[experimental] Ga: cohesive energy = 2.7 eV per atom
[experimental] HgTe: cohesive energy = 1.64 eV per atom